Q: What Debye temperature has been measured for Cs (low-temperature limit where available, calorimetric)?
A: 40 K.

Task: give the experimental result for Ni (Fm-3m, fcc).
Answer: Debye temperature 375 K

Q: What Debye temperature has been measured for La (calorimetric)?
A: 143 K.

Task: give the experimental result for YNi2B2C (calorimetric, 1.5 to 400 K).
Answer: Debye temperature 489 K